Pb2(SeO4)(SO4) (olsacherite, orthorhombic, calculated from X-ray cell) | experimental | density 6.5 g/cm³
Na2Mg(CO3)2 (eitelite) | experimental | density 2.7 g/cm³
LiH (298 K) | experimental | density 0.77 g/cm³
SiC (ceramic, α, sintered with B and Al additions, about 99% dense) | experimental | density 3.2 g/cm³
LuB2 | experimental | density 9.8 g/cm³
Mg3TeO6 (R-3, X-ray density) | experimental | density 4.5 g/cm³
Mg2SiO4 (forsterite, orthorhombic) | experimental | density 3.2 g/cm³
SiC (β, whisker, 98-99% SiC) | experimental | density 3.2 g/cm³
Ru (293 K) | experimental | density 12 g/cm³
FePO4(H2O)2 (298 K) | experimental | density 2.9 g/cm³
In (tetragonal, A6, 293 K) | experimental | density 7.3 g/cm³
CeO2 | experimental | density 7 g/cm³